GaAs (F-43m, 1e+17 carriers per cm³, zincblende, approximate, doping about 1e17 cm-3, 300 K) by measurement -> electron mobility 4800 cm²/(V s)
Si (Fd-3m, diamond, 298 K) by measurement -> electron mobility 1420 cm²/(V s)
InP (F-43m, 1e+19 carriers per cm³, zincblende, 300 K) by measurement -> electron mobility 1800 cm²/(V s)
SnO2 (film, 9e+19 carriers per cm³, sputtered in 0% O2/Ar, Hall) by measurement -> electron mobility 2.9 cm²/(V s)
In2O3 (film, 3.5e+20 carriers per cm³, Mo-doped, 3-5 at.%, Hall) by measurement -> electron mobility 130 cm²/(V s)
Se (amorphous, red amorphous) by measurement -> electron mobility 0.005 cm²/(V s)
GaP (F-43m, zincblende, 77 K) by measurement -> electron mobility 2500 cm²/(V s)
ZnO (P63mc, film, 2.5e+18 carriers per cm³, wurtzite, n-type, Ni-doped, on Si, Hall, 298 K) by measurement -> electron mobility 108 cm²/(V s)